Laboratory data

Task: give the experimental result for Na3AsO4(H2O)12 (at 589 nm, trigonal, along c).
Answer: refractive index 1.466

Q: What refractive index has been measured for Na4B10O17(H2O)7 (P-1, at 589 nm, ezcurrite, middle principal value)?
A: 1.507.

Q: What refractive index has been measured for Li3Na3(AlF6)2 (at 589 nm)?
A: 1.3395.

Q: What refractive index has been measured for KAlSi3O8 (P-1, at 589 nm, low microcline, fully ordered Al-Si, approximate, least principal value)?
A: 1.518.

Task: give the experimental result for PbCl2 (at 589 nm, least principal value).
Answer: refractive index 2.199

Task: give the experimental result for KNbO3 (amorphous, barrier layer amorphised by He ion implantation).
Answer: refractive index 2.119

Task: give the experimental result for NaVO3(H2O)2 (P21/c, at 589 nm, munirite, least principal value).
Answer: refractive index 1.692

Task: give the experimental result for Si2O3 (film, within transparency range).
Answer: refractive index 1.55

Task: give the experimental result for CeO2 (film, near infrared).
Answer: refractive index 2.2

Task: give the experimental result for SbSI (at 633 nm, I (paraelectric), along a, 295 K).
Answer: refractive index 2.87

Task: give the experimental result for Sb2O3 (amorphous, at 587.1 nm).
Answer: refractive index 2.1

Q: What refractive index has been measured for LiNbO3 (at 1064 nm, doped with 5% MgO, along c)?
A: 2.1554.